Experimental results

Al (film, at 2000 nm) by measurement -> refractive index 1.75
LiSrAlF6 (P-31c, lightly Cr-doped, in the basal plane) by measurement -> refractive index 1.405
Zn (at 254 nm) by measurement -> refractive index 0.287
Nb0.5Ti0.5 (at 1000 nm, annealed) by measurement -> refractive index 2.46
Fe(SO4)(OH)(H2O)2 (at 589 nm, butlerite, natural, Arizona, greatest principal value) by measurement -> refractive index 1.731
Si (at 1060 nm, 300 K) by measurement -> refractive index 3.56
CuGaSe2 (at 10000 nm, in the basal plane) by measurement -> refractive index 2.6974
ZnS (P63mc, at 589 nm, wurtzite, along c) by measurement -> refractive index 2.368
MnF2 (at 589 nm, orthorhombic high-temperature modification, greatest principal value) by measurement -> refractive index 1.492
MnSiO3 (at 589 nm, rhodonite, natural mineral, Honshu, may contain Ca, least principal value) by measurement -> refractive index 1.726
Rb2Ni(SO4)2(H2O)6 (at 486 nm, greatest principal value) by measurement -> refractive index 1.5118
TlFe(SO4)2(H2O)12 (at 718 nm, alum, 288 to 290 K) by measurement -> refractive index 1.5167